Values from experiment

Mg9Si4O18H2 (clinohumite) by measurement -> unit cell a = 13.7 Å, b = 4.75 Å, c = 10.28 Å
LuFe2O4 (R-3m, (1,1)-type) by measurement -> unit cell c = 25.25 Å
OsAsSe (arsenopyrite type, 298 K) by measurement -> unit cell a = 6.1 Å
Li2Fe2(MoO4)3 by measurement -> unit cell a = 5.11 Å, b = 10.55 Å, c = 17.76 Å
Tl9BiTe6 (tetragonal, 298 K) by measurement -> unit cell a = 8.86 Å, c = 13.05 Å
TlGaTe2 (I4/mcm, powder, TlSe type, 298 K) by measurement -> unit cell a = 8.43 Å, c = 6.86 Å
Y2O3 (Ia-3, D5_3 (bixbyite type)) by measurement -> unit cell a = 10.62 Å
ErCr3S6 (orthorhombic) by measurement -> unit cell c = 10.46 Å
Ba2TiSi2O8 (fresnoite, tetragonal) by measurement -> unit cell a = 8.52 Å, c = 5.21 Å
Au0.9In0.1 (powder, quenched solid solution, annealed powder, 288 K) by measurement -> unit cell a = 4.11 Å
U (alpha, A20) by measurement -> unit cell a = 2.86 Å, b = 5.88 Å, c = 4.96 Å
CuMnO2 (crednerite) by measurement -> unit cell c = 5.9 Å
Ca2(OH)3Cl (II α) by measurement -> unit cell a = 3.75 Å, c = 10.7 Å
V (293 K) by measurement -> unit cell a = 3.04 Å
MnFe2O4 (spinel, 293 K) by measurement -> unit cell a = 8.5 Å
Gd3Ga5O12 (Ia-3d, garnet, Czochralski-grown, slightly contaminated during growth) by measurement -> unit cell a = 12.38 Å
Fe3Ga4 (Fe3Ga4 type, monoclinic) by measurement -> unit cell a = 10.09 Å, b = 7.67 Å, c = 7.87 Å
CeAu1.1Ga2.9 (I4/mmm, Al4Ba type) by measurement -> unit cell a = 4.33 Å, c = 10.7 Å
Ni(IO3)2(H2O)4 by measurement -> unit cell a = 8.53 Å, b = 6.56 Å, c = 8.27 Å
MnAlGe (P4/nmm, Cu2Sb type) by measurement -> unit cell a = 3.91 Å, c = 5.93 Å
Rb1.72Li0.3Al10.66O17 (β''-Al2O3) by measurement -> unit cell a = 5.61 Å, c = 34.34 Å
Th2(PO4)2(HPO4) (powder, orthorhombic, 493 K) by measurement -> unit cell a = 21.23 Å, b = 6.66 Å, c = 7.03 Å
N2O5 (solid, 293 K) by measurement -> unit cell a = 5.45 Å, c = 6.66 Å
PtSn (P63/mmc, NiAs type) by measurement -> unit cell a = 4.1 Å, c = 5.43 Å
K6BAl4Si6O20(OH)4Cl (P-421c, kalborsite) by measurement -> unit cell a = 9.85 Å, c = 13.06 Å
K2Ca(SO4)2(H2O) (syngenite) by measurement -> unit cell a = 6.22 Å, b = 7.13 Å, c = 9.73 Å
BeSe (F-43m, zincblende (B3)) by measurement -> unit cell a = 5.1 Å
Fe0.9284W0.0716 (Im-3m, bcc (A2)) by measurement -> unit cell a = 2.89 Å
Na0.8Co4Sb11Sn (Im-3, filled skutterudite) by measurement -> unit cell a = 9.07 Å
(H3O)K(UO2)(SiO4) (boltwoodite) by measurement -> unit cell b = 7.06 Å
Ba5Ga2Ge3Te12 (monoclinic) by measurement -> unit cell a = 13.65 Å, b = 9.67 Å, c = 23.11 Å
NH4ClO4 (NaCl type (radical centres), high-temperature form, above about 240 C) by measurement -> unit cell a = 7.7 Å